Experimental results

compound, source, formation enthalpy [kcal/mol]
HgO, lab-measured, -21
"BN (hexagonal, graphite-type, 298 K)", lab-measured, -61
KBrO3, lab-measured, -84
Cr5Si3 (298 K), lab-measured, -53
TiC (cubic), lab-measured, -44
RbF(H2O)1.5 (298 K), lab-measured, -240
TiO2 (298 K), lab-measured, -218
NaI, lab-measured, -69
"CoS (α, precipitated, 298 K)", lab-measured, -19
NaClO2 (298 K), lab-measured, -74
BaS (298 K), lab-measured, -116
V3O5 (298 K), lab-measured, -462